Laboratory data

By experiment, one obtains for NbN (cubic) a melting point of 2300 °C.

Measurements on YI3 (hexagonal) yield a melting point of 965 °C.

By experiment, one obtains for Co3Si (incongruent) a melting point of 1210 °C.

Measurements on V2O5 yield a melting point of 680 °C.

By experiment, one obtains for AgGaS2 (I-42d, chalcopyrite) a melting point of 998 °C.

Measurements on CeAl4 (incongruent) yield a melting point of 1240 °C.

By experiment, one obtains for Bi4Ge3O12 (I-43d, eulytite type) a melting point of 1040 °C.

Measurements on Mn (δ (bcc)) yield a melting point of 1250 °C.

Measurements on YbSnS3 (triclinic, incongruent) yield a melting point of 752 °C.

By experiment, one obtains for Cu2CdSnSe4 (tetragonal, incongruent) a melting point of 795 °C.

Measurements on ZnSb (incongruent) yield a melting point of 546 °C.

Measurements on SeOF2 yield a melting point of 16 °C.

Measurements on Tl4Sn5S12 (triclinic, congruent) yield a melting point of 457 °C.

By experiment, one obtains for Na2SO4(H2O)10 (mirabilite, incongruent, to anhydrous Na2SO4 and solution) a melting point of 32 °C.

Measurements on Cu2CdGeS4 (incongruent, peritectic) yield a melting point of 1010 °C.

Measurements on GaP (under about 35 atm vapour pressure) yield a melting point of 1470 °C.

By experiment, one obtains for UO2 (Fm-3m, fluorite) a melting point of 2840 °C.

By experiment, one obtains for Y3Al5O12 (Ia-3d, garnet) a melting point of 1940 °C.

Measurements on SiO2 (W modification, orthorhombic, fibrous) yield a melting point of 1420 °C.

By experiment, one obtains for NbC (Fm-3m, NaCl type) a melting point of 3490 °C.

By experiment, one obtains for CoSe a melting point of 1060 °C.

Measurements on SbBr3 yield a melting point of 93 °C.

Measurements on TiO2 (P42/mnm, rutile) yield a melting point of 1860 °C.

By experiment, one obtains for W0.75Re0.25 a melting point of 3100 °C.